Measured properties

InAs by measurement -> band gap 0.4 eV